Reported measurements

As measured, FeTiO3 (R-3, ilmenite, Fe2+, approximate, for Fe, 5 K) is found to have a hyperfine field of 4 T.
Fe0.006Zn0.994 (film, saturation value, in 7 T applied field, Kondo system, for Fe, 4.3 K) was studied experimentally, and its hyperfine field equals 4.5 T.
Fe0.88Si0.12 (Fe with 0 Si nearest neighbours, for Fe) was studied experimentally, and its hyperfine field equals 32.62 T.
YFe0.04Co3.96B (6i site, for Fe, 295 K) was studied experimentally, and its hyperfine field equals 14.6 T.
As measured, YCoFe3B (6i site, for Fe, 78 K) is found to have a hyperfine field of 18.48 T.
Fe2.15Mg0.78O4 (powder, maghemite, tetrahedral A site, for Fe, 20 K) was studied experimentally, and its hyperfine field equals 50.9 T.
Fe3O4 (Fd-3m, magnetite, tetrahedral A site; slightly Co-doped (Co0.01Fe2.99O4), for Fe, 298 K) was studied experimentally, and its hyperfine field equals 49.1 T.
Fe (α, iron metal in activated carbon, for Fe, 298 K) was studied experimentally, and its hyperfine field equals 33 T.
BaFe11MnO19 (powder, hexaferrite, 2a site, for Fe, 300 K) was studied experimentally, and its hyperfine field equals 49.5 T.
As measured, FeCr2S4 (Fd-3m, spinel, tetrahedral A site, for Fe, 22 K) is found to have a hyperfine field of 18.6 T.
Fe8O8(OH)6SO4 (schwertmannite, poorly crystalline, hydrated, variable sulfate, for Fe, 4.2 K) was studied experimentally, and its hyperfine field equals 45.4 T.
CoFe2O4 (spinel, octahedral B site, for Fe) was studied experimentally, and its hyperfine field equals 54 T.
Fe2O3 (R-3c, powder, α, hematite, for Fe, 298 K) was studied experimentally, and its hyperfine field equals 50.5 T.
Fe2O3 (R-3c, haematite (α, corundum), single value quoted for spectra at 162.0 and 371.3 K, for Fe) was studied experimentally, and its hyperfine field equals 51.5 T.
Fe2MnAl (Fm-3m, L21, Fe X-sublattice, high-field sextet; sample also contains fct phase, for Fe, 80 K) was studied experimentally, and its hyperfine field equals 28.38 T.
Gd1.85Sr0.15Cu0.99Fe0.01O4 (polycrystal, T', E site (fourfold), from relaxation lineshape, for Fe, 4.2 K) was studied experimentally, and its hyperfine field equals 34 T.
Fe5Sn3 (hexagonal, 2(a) site, average, for Fe, 297 K) was studied experimentally, and its hyperfine field equals 17.1 T.
Fe (saturation value, for Fe) was studied experimentally, and its hyperfine field equals 33.9 T.
FeOOH (feroxyhite (δ'), smaller-field sextet of two, for Fe, 4.2 K) was studied experimentally, and its hyperfine field equals 50.8 T.
As measured, Sr0.7Nd0.3Fe10.7Co0.3O19 (P63/mmc, powder, magnetoplumbite, 12k site, nominal Fe-deficient composition, for Fe, 298 K) is found to have a hyperfine field of 41.7 T.
FeO(OH) (akaganeite (β), sextet S2, O2(OH)4 site, for Fe, 30 K) was studied experimentally, and its hyperfine field equals 47.5 T.
Gd2Co14B (16k1 site, for Co, 4.2 K) was studied experimentally, and its hyperfine field equals 14.17 T.
FeO(OH) (akaganeite (β), sextet S1, oxygen-rich Fe(III) site, for Fe, 30 K) was studied experimentally, and its hyperfine field equals 49 T.
Fe2O3 (R-3c, powder, hematite (α), in Fe2(SO4)3 decomposition product, 600 °C for 300 min, for Fe, 298 K) was studied experimentally, and its hyperfine field equals 51.3 T.